Experiment gives Cr3C2 (rhombic, 293 to 2073 K) a linear thermal expansion coefficient of 11.7 10⁻⁶/K.
Experiment gives Al2O3 (ceramic, alumina substrate) a linear thermal expansion coefficient of 7.5 10⁻⁶/K.
Experiment gives Au (20 K) a linear thermal expansion coefficient of 2.1 10⁻⁶/K.
Experiment gives Al2O3 (ceramic, transparent lamp tube) a linear thermal expansion coefficient of 8 10⁻⁶/K.
Experiments find that ZrMo2O8 (trigonal, along c, 298 to 473 K) has a linear thermal expansion coefficient of 82.4 10⁻⁶/K.
Experiment gives Rh (273 to 573 K) a linear thermal expansion coefficient of 9.1 10⁻⁶/K.
Experiments find that HgTe (film, 6 um epilayer on CdTe, out-of-plane, mean of cooling and heating, along [100], 298 K) has a linear thermal expansion coefficient of 4.7 10⁻⁶/K.
Experiment gives NH4H2PO4 (mean from transition temperature to 25 C, along a, 147 to 298 K) a linear thermal expansion coefficient of 27.2 10⁻⁶/K.